Reported measurements

| composition | thermal conductivity [W/(cm K)], measured |
|---|---|
| Zn (commercial purity, typical value, 298 K) | 1.1 |
| SiO2 (quartz, recommended values, high purity, along c, 100 K) | 0.39 |
| Pb (293 K) | 0.347 |
| Mg (at least 99.9% pure, 10 K) | 11.7 |
| Pt0.6969Ir0.3031 (polycrystal, annealed) | 0.156 |
| Hg (rhombohedral, in the basal plane) | 0.29 |
| Fe3O4 (magnetite, annealed, vacancy concentration 2e17 cm-3, 303.67 K) | 0.07 |
| SiC (P63mc, 6H, N-doped, 1e19 cm-3, in the basal plane, 300 K) | 3.6 |
| Y3Fe5O12 (70 K) | 0.41 |
| BeAl2O4 (chrysoberyl, Cr-doped (alexandrite), 298 K) | 0.23 |
| Mg (80 K) | 1.95 |
| InSb (F-43m, zincblende, carrier density 1e15 to 1e16 per cm3, 500 K) | 0.1 |
| C (Fd-3m, film, diamond, hot-filament CVD film containing some amorphous carbon, 300 K) | 11 |
| V (Im-3m, bcc, 295 K) | 0.36 |
| InSb (F-43m, zincblende, 77 K) | 1.1 |
| Ca0.034Ba0.966TiO3 (specimen density 5.8 g/cm3, 350.7 K) | 0.036 |
| CaSnO3 (ceramic, sample density 5.08 g/cm3, water absorption 0.57%, 338.6 K) | 0.0333 |
| Mg (76 K) | 2.03 |
| Pb (273 K) | 0.38 |
| KCl0.902Br0.098 (5.2 K) | 0.735 |
| Co0.46Zn0.23Fe2.31O4 (formula from metal weight percentages, zero field, along [5-34], 24 K) | 0.015 |
| U (α, 298 K) | 0.23 |
| InP (F-43m, zincblende, approximate) | 0.68 |
| Si (solid near melting point) | 0.22 |
| GaAs0.22Sb0.78 (total, melt grown, 300 K) | 0.084 |
| BP (F-43m, sphalerite, 80 K) | 14 |
| ZnO (P63mc, wurtzite, measured on O face) | 1.1 |
| W (300 K) | 1.78 |
| C (Fd-3m, diamond, natural type IIa) | 20 |
| InN (P63mc, wurtzite, 300 K) | 1 |
| H2O (P63/mmc, ice Ih, 193.15 K) | 0.033 |
| Si (high resistivity) | 1.45 |